composition	unit cell (measured)
Ni5P4 (P63mc, Ni5P4 type)	a = 6.8 Å
ThSe0.95 (Fm-3m, NaCl type, Th-rich phase limit)	a = 5.891 Å
La0.825Sr0.175Ga0.825Mg0.175O3 (R-3c, rhombohedral)	a = 5.535 Å, c = 13.558 Å
Nd1.9Ba1.1Cu3O6.99 (powder, Nd213 high-temperature orthorhombic, B2mm, quenched from 1000 °C in air)	a = 7.788 Å, b = 3.835 Å, c = 23.152 Å
Cu2ZnGeTe4 (α, tetragonal)	a = 5.954 Å, c = 11.848 Å
Cu2CdSnS4 (film, stannite, sphalerite subcell, spray-pyrolysed)	a = 5.65 Å
GaN (P63mc, wurtzite, unstrained)	a = 3.189 Å, c = 5.185 Å
Na2CaSiO4	a = 7.467 Å
TlBa2Ca3Cu4O11 (Tl1234, oxygen-deficient)	a = 3.845 Å, c = 19.15 Å
TiSi2 (orthorhombic)	c = 8.553 Å
CoO (fcc, 298 K)	a = 4.26 Å
MgBi2O6 (P42/mnm, trirutile)	a = 4.826 Å, c = 9.719 Å